Measured properties

| composition | linear thermal expansion coefficient [10⁻⁶/K], lab-measured |
|---|---|
| BN (ceramic, hexagonal, hot-pressed, perpendicular to pressing direction, 573 K) | 0.59 |
| YAlO3 (doped with about 1 at.% Nd, along b) | 3.4 |
| Th (at STP) | 12 |
| Y3Fe4.3Al0.7O12 (polycrystal, garnet, 298 K) | 8.1 |
| Ta2O5 (α, tetragonal) | 2 |
| LiNbO3 (along c) | 4.1 |
| Bi2O3 (α, mean over a temperature range, 298 to 1003 K) | 14 |
| Be2C (mean from room temperature to an upper limit between 540 and 980 C) | 10 |
| Pt0.826Rh0.174 (273 to 983 K) | 11 |
| Ir (298 to 573 K) | 6 |
| Cu0.706Zn0.294 (polycrystal, rolled and annealed, 70/30 brass by weight, 293 to 773 K) | 20 |
| Cu (polycrystal, commercial purity (ETP copper), 298 K) | 18 |
| WSi2 | 8.5 |
| TiC | 6.5 |
| Te (hexagonal, 293 K) | 17 |
| InN (along a) | 3.8 |